{"formula": "GaN (P63mc, wurtzite, 300 K)", "source": "measured", "density [g/cm³]": 6.09}
{"formula": "MnCO3 (R-3c, rhodochrosite)", "source": "measured", "density [g/cm³]": 3.7}
{"formula": "Pd79.5Ni4Si16.5 (amorphous, 298 K)", "source": "measured", "density [g/cm³]": 10.5}
{"formula": "NaZn3(AsO4)(AsO3OH)2 (C2/c, o'danielite, calculated from X-ray cell)", "source": "measured", "density [g/cm³]": 4.49}
{"formula": "TiO2 (I41/amd, anatase, listed as specific gravity)", "source": "measured", "density [g/cm³]": 3.9}
{"formula": "UVO5 (Pbcm)", "source": "measured", "density [g/cm³]": 6.71}
{"formula": "FeCl3 (given as specific gravity)", "source": "measured", "density [g/cm³]": 2.9}
{"formula": "W (bcc, 293 K)", "source": "measured", "density [g/cm³]": 19.27}
{"formula": "Os (293 K)", "source": "measured", "density [g/cm³]": 22.61}
{"formula": "Kr (solid, 116 K)", "source": "measured", "density [g/cm³]": 2.84}
{"formula": "EuTe (cubic crystals, 298 K)", "source": "measured", "density [g/cm³]": 6.48}
{"formula": "Cu3Al2 (δ)", "source": "measured", "density [g/cm³]": 6.25}
{"formula": "NaMnF3", "source": "measured", "density [g/cm³]": 3.48}
{"formula": "TiN0.42 (Fm-3m, rock salt)", "source": "measured", "density [g/cm³]": 4.87}
{"formula": "Cr (approximate)", "source": "measured", "density [g/cm³]": 7.2}
{"formula": "SnO", "source": "measured", "density [g/cm³]": 6.5}
{"formula": "Pb9Sb22S42 (P63, zinkenite)", "source": "measured", "density [g/cm³]": 5.3}
{"formula": "Ge8As2Te11 (trigonal)", "source": "measured", "density [g/cm³]": 6.37}
{"formula": "NiSe1.04 (NiAs type, 293 K)", "source": "measured", "density [g/cm³]": 7.26}
{"formula": "CuInSe2 (chalcopyrite)", "source": "measured", "density [g/cm³]": 5.77}
{"formula": "Cu2(OH)3Cl (paratacamite, natural, Remolinos, Chile)", "source": "measured", "density [g/cm³]": 3.72}
{"formula": "K2CO3 (monoclinic, 292 K)", "source": "measured", "density [g/cm³]": 2.428}
{"formula": "SnO (specific gravity)", "source": "measured", "density [g/cm³]": 6.53}
{"formula": "Pt2FeNi (P4/mmm, ferronickelplatinum)", "source": "measured", "density [g/cm³]": 15.39}
{"formula": "Na4(AlSi3O8)3Cl (marialite)", "source": "measured", "density [g/cm³]": 2.5}
{"formula": "Mg2GeO4 (Fd-3m, spinel)", "source": "measured", "density [g/cm³]": 4.38}
{"formula": "RbIO4 (I41/a, tetragonal H0_4)", "source": "measured", "density [g/cm³]": 3.918}
{"formula": "HoB4", "source": "measured", "density [g/cm³]": 6.925}
{"formula": "SrCO3 (strontianite, listed as specific gravity)", "source": "measured", "density [g/cm³]": 3.7}
{"formula": "NaB5O8(H2O)5 (sborgite)", "source": "measured", "density [g/cm³]": 1.713}
{"formula": "MoO2 (distorted rutile)", "source": "measured", "density [g/cm³]": 6.47}
{"formula": "MgSiO3 (clinoenstatite)", "source": "measured", "density [g/cm³]": 3.183}